Laboratory data

## TaAl3 (I4/mmm, D0_22 type)
Experimental results
unit cell: c = 8.553 Å

## URu3B2 (CeCo3B2-type superstructure, doubled a and c supercell)
Experimental results
unit cell: a = 10.95 Å, c = 5.934 Å

## PdS2 (PdS2 type, orthorhombic)
Experimental results
unit cell: a = 5.46 Å, b = 5.541 Å, c = 7.531 Å

## RbC24 (stage 2, two-layer repeat)
Experimental results
unit cell: c = 17.95 Å

## Al16.6Cr1.4B4O33 (A9B2 mullite-type)
Experimental results
unit cell: a = 7.705 Å, b = 15.064 Å, c = 5.7 Å

## HoB6 (Pm-3m, CaB6 type)
Experimental results
unit cell: a = 4.091 Å

## Pd5In2P2 (β, tetragonal)
Experimental results
unit cell: a = 11.56 Å, c = 8.578 Å

## PbClF (matlockite, tetragonal)
Experimental results
unit cell: a = 4.106 Å, c = 7.23 Å

## Cs2MgGe3Se8 (orthorhombic)
Experimental results
unit cell: a = 7.663 Å, b = 12.724 Å, c = 17.772 Å

## NdNi0.6Ga3.4 (I4/mmm, BaAl4 type)
Experimental results
unit cell: a = 4.213 Å, c = 10.12 Å

## Re0.6Ta0.4 (P42/mnm, sigma)
Experimental results
unit cell: a = 9.77 Å, c = 5.09 Å

## Fe3Ge (P63/mmc, hexagonal D0_19 (ε))
Experimental results
unit cell: a = 5.19 Å, c = 4.22 Å